- Gd (negative sign, for Gd): hyperfine field (measured) 350 kOe
- Fe3O4 (tetrahedral Fe3+, for Fe, 78 K): hyperfine field (measured) 510 kOe
- Sm2Fe17N2.61 (powder, 6c site, for Fe, 85 K): hyperfine field (measured) 416 kOe
- Cu2FeSnS4 (tetragonal, for Fe, 4.2 K): hyperfine field (measured) 205 kOe
- Fe82B18 (amorphous, mean of distribution, for Fe, 298 K): hyperfine field (measured) 248.8 kOe
- La0.6Sr0.4FeO3 (R-3c, rhombohedral, Fe3+ sextet 1, O2-quenched, for Fe, 130 K): hyperfine field (measured) 524.6 kOe
- Eu0.5Y1.5PdSi3 (powder, R1 site, for Eu, 2 K): hyperfine field (measured) 372 kOe
- Fe2O3 (R-3c, haematite, calibrant value, for Fe): hyperfine field (measured) 515 kOe